Measured properties

Measurements on GeO2 yield a density of 4.3 g/cm³.
Measurements on Cu2ZnSnS4 (I-4, powder, kesterite, X-ray density) yield a density of 4.547 g/cm³.
Measurements on Pb9As13S28 (liveingite, monoclinic) yield a density of 5.5 g/cm³.
Measurements on CrLa2S4 (monoclinic superstructure, X-ray density) yield a density of 4.92 g/cm³.
By experiment, one obtains for Au (293 K) a density of 19.33 g/cm³.
Measurements on CaZrO3 (perovskite type) yield a density of 4.621 g/cm³.
Measurements on Pb2O(CrO4) (C2/m, phoenicochroite) yield a density of 7.01 g/cm³.
Measurements on Sr3TiSi4O12(OH)(H2O)2 (ohmilite) yield a density of 3.38 g/cm³.
By experiment, one obtains for Fe3Al2(SiO4)3 (Ia-3d, almandine (garnet)) a density of 4.2 g/cm³.
Measurements on Th (cubic, 298 K) yield a density of 11.66 g/cm³.
Measurements on Fe3C (Pnma, cohenite, 300 K) yield a density of 7.68 g/cm³.
By experiment, one obtains for Li2SO4 (α, given as specific gravity) a density of 2.21 g/cm³.
Measurements on Ag2Se (Im-3m, β, cubic) yield a density of 7.88 g/cm³.
Measurements on Nb2C yield a density of 7.7 g/cm³.
Measurements on Te (P3121) yield a density of 6.27 g/cm³.
Measurements on Na6Ca2(AlSiO4)6(CO3)2(H2O)3 (cancrinite) yield a density of 2.4 g/cm³.
By experiment, one obtains for KCl (sylvite) a density of 1.984 g/cm³.
By experiment, one obtains for Be (polycrystal, up to 1.5 wt% BeO impurity) a density of 1.851 g/cm³.
Measurements on Ag2CdSnS4 (orthorhombic, X-ray density) yield a density of 4.9521 g/cm³.
Measurements on CaCO3 (Pnma, aragonite, from specific gravity) yield a density of 2.94 g/cm³.
Measurements on NbSi2 yield a density of 5.66 g/cm³.
By experiment, one obtains for BaTiO3 (tetragonal) a density of 6.017 g/cm³.
By experiment, one obtains for Al (typical commercial-purity value) a density of 2.7 g/cm³.
By experiment, one obtains for Fe2O3 (maghemite) a density of 4.88 g/cm³.
By experiment, one obtains for (NH4)2SO4 (mascagnite, specific gravity of mineral) a density of 1.79 g/cm³.
By experiment, one obtains for SiO2 (high tridymite (hexagonal), high-temperature form, stable 870-1470 C) a density of 2.228 g/cm³.
By experiment, one obtains for ZrSiO4 (I41/amd, zircon, 298 K) a density of 4.6 g/cm³.
Measurements on Ca4Al6SO16 (cubic) yield a density of 2.61 g/cm³.
By experiment, one obtains for Gd(NO3)3(H2O)6 a density of 2.33 g/cm³.
By experiment, one obtains for FeS2 (Pa-3, pyrite, from specific gravity of mineral) a density of 5 g/cm³.
By experiment, one obtains for Pd (printed as specific gravity) a density of 12 g/cm³.
By experiment, one obtains for FeO(OH) (Cmc21, lepidocrocite) a density of 3.961 g/cm³.